Reported measurements

By experiment, one obtains for Bi1.6Pb0.4Sr2CaCu2O8.003 (ceramic, monoclinic, onset, sintered in N2) a superconducting temperature of 83 K.
By experiment, one obtains for BSr2Ca4Cu5O13 (B-1245, synthesised under high pressure) a superconducting temperature of 85 K.
By experiment, one obtains for Sn (β) a superconducting temperature of 3.7 K.
Measurements on TlBa2Ca3Cu4O11 (maximum for class) yield a superconducting temperature of 122 K.
Measurements on ZrB12 yield a superconducting temperature of 5.9 K.
By experiment, one obtains for V3Ga0.9Al0.1 (Pm-3n, A15) a superconducting temperature of 15 K.
Measurements on Ti56Hf14Nb30 yield a superconducting temperature of 6.8 K.
Measurements on V1.81Ta0.19Hf0.71 (Fd-3m, C15 (Laves phase)) yield a superconducting temperature of 10 K.
By experiment, one obtains for YBa2Cu3O6.87 (powder, orthorhombic Y123) a superconducting temperature of 94 K.
By experiment, one obtains for Mo0.16Ti0.84 a superconducting temperature of 4.2 K.
Measurements on RuSr2Gd1.4Ce0.6Cu2O10 (I4/mmm, polycrystal, Ru-1222, zero resistance, oxygen-deficient O10-δ, nominal Ce content) yield a superconducting temperature of 40 K.
Measurements on Zr yield a superconducting temperature of 0.53 K.
By experiment, one obtains for Tl0.5Pb0.5Sr2Ca2Cu3O9 (1223, zero resistance) a superconducting temperature of 115 K.
By experiment, one obtains for La1.76Sr0.24CuO4 (film, zero resistance, oriented thin film) a superconducting temperature of 19 K.
By experiment, one obtains for Nb0.5V1.5Zr (MgZn2 type) a superconducting temperature of 4.3 K.
Measurements on UCoGe (Pnma) yield a superconducting temperature of 0.6 K.
Measurements on FeSr2YCu2O6 (orthorhombic, highest Tc, O6+delta) yield a superconducting temperature of 60 K.
Measurements on RhTe2 (C2) yield a superconducting temperature of 1.5 K.
By experiment, one obtains for YBa2Cu3O7 (oxygen content 7-δ, maximum for class) a superconducting temperature of 92 K.
By experiment, one obtains for Li2Pt3B (distorted antiperovskite, approximate) a superconducting temperature of 3 K.
By experiment, one obtains for YNi2B2C a superconducting temperature of 15 K.
Measurements on Ta0.67Nb0.67V0.67Hf0.33Zr0.33Ti0.33 (Im-3m, bcc) yield a superconducting temperature of 4.3 K.
Measurements on BaFe2(As0.6P0.4)2 (film, zero resistance, nominal target composition, epitaxial on MgO) yield a superconducting temperature of 24 K.
Measurements on Tl1.64Ba2Ca1.87Cu3.11O10 (tetragonal, oxygen content 10+delta) yield a superconducting temperature of 125 K.
By experiment, one obtains for LaSi5 a superconducting temperature of 12 K.
By experiment, one obtains for PbMo6S8 (polycrystal, approximate, onset of thermal expansion jump, bulk sample) a superconducting temperature of 14 K.
By experiment, one obtains for W a superconducting temperature of 0.016 K.
Measurements on YBa2Cu3O6.537 (ceramic) yield a superconducting temperature of 59 K.
Measurements on YBa2Cu3O6.63 (powder) yield a superconducting temperature of 62 K.
By experiment, one obtains for Bi2Sr2CuO6 (Bi-2201, approximate value) a superconducting temperature of 12 K.
By experiment, one obtains for YBa2Cu3O6.94 (ceramic, orthorhombic, zero resistance) a superconducting temperature of 91 K.
By experiment, one obtains for La0.85Y0.15 (La type, hexagonal) a superconducting temperature of 3.2 K.